Measured properties

| composition | unit cell, lab-measured |
|---|---|
| Ir0.26Mo0.74 (Pm-3n, A15) | a = 4.972 Å |
| CeV2Al20 (Fd-3m, CeCr2Al20 type) | a = 14.55 Å |
| EuHg2 (P6/mmm, AlB2 type) | a = 4.97 Å, c = 3.705 Å |
| MoS2 (P63/mmc, molybdenite, C7) | a = 3.161 Å, c = 12.299 Å |
| Cu2Se (orthorhombic, phase coexisting with AgCuSe in Ag0.4Cu1.6Se crystal, 523 K) | a = 4.154 Å, b = 7.052 Å, c = 20.666 Å |
| Cs3DyF7 (cubic, (NH4)3ZrF7 type) | a = 9.795 Å |
| CrTe (P63/mmc, NiAs type (B8)) | a = 3.98 Å, c = 6.21 Å |
| PbBi2S4 (orthorhombic) | a = 11.789 Å, b = 4.088 Å, c = 14.572 Å |
| Ca4Pb6(AsO4)6Cl2 (P63/m, apatite) | a = 10.14 Å, c = 7.185 Å |
| V2O5 | a = 11.52 Å, b = 4.37 Å, c = 3.56 Å |
| MnFe1.75Cr0.25O4 (spinel) | a = 8.511 Å |
| KZnF3 (perovskite (E2_1), indexed as cubic perovskite type) | a = 4.06 Å |
| CoI2 (CdI2 type) | a = 3.968 Å, c = 6.663 Å |
| Cu2Al6B4O17 (I4/m, average structure) | a = 10.586 Å, c = 5.688 Å |
| Li2AuGe (fcc, 16 atoms per cell) | a = 6.17 Å |
| PrCo0.84Ge3 (I4mm, BaNiSn3 type) | a = 4.311 Å, c = 9.833 Å |
| Bi2Sr2CuO6 (O6+delta) | a = 5.361 Å, b = 5.37 Å, c = 24.369 Å |
| CaCu0.1Ga0.9 (CrB type) | a = 4.176 Å, b = 11.436 Å, c = 4.398 Å |
| (NH4)3Co(NO2)6 (Fm-3) | a = 10.8 Å |
| SrLaAlO4 (film, 80 nm strained film on SrTiO3) | c = 12.76 Å |
| NaWO3 (cubic perovskite type) | a = 3.838 Å |
| BN (P63/mmc, hexagonal, few-layer nanoplatelets) | a = 2.5 Å, c = 6.66 Å |
| MnSb2O4 (P42/mbc, Pb3O4 type) | a = 8.702 Å |
| Zr2TlN (211 MAX phase) | a = 3.3 Å, c = 14.71 Å |
| Pb10(OH)2(PO4)6 (apatite) | a = 9.9 Å |
| CeO1.14F0.88 (Fm-3m, cubic fluorite) | a = 5.703 Å |
| TiCu3 (TiCu3 type, orthorhombic) | b = 4.527 Å |
| Ni3N (P6322, hexagonal, recovered from 20 GPa and 2000 K) | a = 4.62 Å, c = 4.3 Å |
| CdCuZn (Fd-3m, MgCu2 type (C15)) | a = 7.15 Å |
| Cu0.5Mn1.5SnS4 (Fd-3m, spinel) | a = 10.44 Å |
| MgCr2O4 (Fd-3m, spinel, 298 K) | a = 8.338 Å |
| Na4C60 (I4/mmm, body-centered tetragonal, 550 K) | a = 11.731 Å, c = 10.438 Å |